Laboratory data

MgAg0.97Sb0.99 (polycrystal, lattice part, nanostructured, electronic part subtracted by Wiedemann-Franz, 298 K) by measurement -> thermal conductivity 0.66 W/(m K)
Yb0.2Lu1.8O3 (ceramic, 121 K) by measurement -> thermal conductivity 27 W/(m K)